- SiO2 (P41212, α-cristobalite): unit cell (lab-measured) a = 4.971 Å, c = 6.918 Å
- SmOs4P12 (Im-3, filled skutterudite): unit cell (lab-measured) a = 8.075 Å
- Ag2S (low-temperature, monoclinic): unit cell (lab-measured) a = 9.531 Å, b = 6.925 Å, c = 8.278 Å
- KFe(SO4)2 (yavapaiite): unit cell (lab-measured) a = 8.12 Å, b = 5.14 Å, c = 7.82 Å
- KCoF3 (cubic, 294.6 K): unit cell (lab-measured) a = 4.069 Å
- Na2Mo6Te6 (P63/m): unit cell (lab-measured) a = 9.237 Å
- Nd0.6Sr0.4Co0.8Fe0.2O3 (powder, orthorhombic GdFeO3-type perovskite, oxygen content 3-delta): unit cell (lab-measured) a = 5.378 Å, b = 5.426 Å, c = 7.609 Å
- Na2Mg3Fe2Si8O22(OH)2 (magnesioriebeckite, 298 K): unit cell (lab-measured) a = 9.733 Å, b = 17.946 Å, c = 5.299 Å
- LaNi5H6 (CaCu5 type): unit cell (lab-measured) a = 5.426 Å, c = 4.269 Å
- K7Ta(SO4)6 (R-3): unit cell (lab-measured) a = 14.969 Å, c = 9.283 Å
- Cu5FeS4 (Fm-3m, bornite, high-temperature cubic, form stable above 228 C): unit cell (lab-measured) a = 5.5 Å
- U3Bi4 (cubic): unit cell (lab-measured) a = 9.35 Å
- SrF2 (cubic, 300 K): unit cell (lab-measured) a = 5.8 Å
- NbSi2 (P6222, CrSi2 type): unit cell (lab-measured) c = 6.56 Å
- CoNiSb (P63/mmc, NiAs type): unit cell (lab-measured) a = 3.99 Å
- Ag2SO4(NH3)4 (H4_17): unit cell (lab-measured) a = 8.45 Å, c = 6.36 Å
- TaSi2 (hexagonal): unit cell (lab-measured) a = 4.783 Å
- (Mn0.903Fe0.097)2O3 (Ia-3, cubic bixbyite, 296 K): unit cell (lab-measured) a = 9.416 Å
- Cu0.2Cd0.4Zn0.4Al2O4 (Fd-3m, powder, spinel): unit cell (lab-measured) a = 8.178 Å
- Na1.44K0.52Ti4(OH)2.04O1.96(SiO4)3(H2O)6 (R3m, ivanyukite-Na-T, hexagonal axes): unit cell (lab-measured) a = 10.921 Å, c = 13.885 Å
- K2FeCl5(H2O) (erythrosiderite): unit cell (lab-measured) a = 13.585 Å, b = 9.706 Å, c = 7.018 Å
- BaThO3 (Pm-3m, cubic perovskite): unit cell (lab-measured) a = 4.497 Å
- NiSi2 (Fm-3m, C1 (CaF2 type)): unit cell (lab-measured) a = 5.41 Å
- Na2CO3(H2O)10 (natron): unit cell (lab-measured) a = 12.76 Å, b = 9.01 Å, c = 13.47 Å
- AlPO4 (F-43m, cubic high-temperature, 1320 K): unit cell (lab-measured) a = 7.207 Å
- Ca3Sc2Ge3O12 (Ia-3d, garnet): unit cell (lab-measured) a = 12.519 Å
- P6N6Cl12 (triclinic): unit cell (lab-measured) a = 10.6 Å, b = 10.7 Å, c = 11.4 Å
- H2Si2O5 (orthorhombic, prepared from KHSi2O5): unit cell (lab-measured) a = 7.47 Å, b = 11.94 Å, c = 4.91 Å
- Ni50.6Mn28.0Ga21.5 (10M martensite, pseudo-tetragonal axes): unit cell (lab-measured) a = 5.95 Å, c = 5.51 Å
- IrAl (Pm-3m, B2): unit cell (lab-measured) a = 2.985 Å
- Na4.24Ag1.76Ge2Se7 (monoclinic): unit cell (lab-measured) a = 9.723 Å, b = 10.547 Å, c = 15.236 Å
- Zr (α, hexagonal close-packed): unit cell (lab-measured) a = 3.23 Å, c = 5.14 Å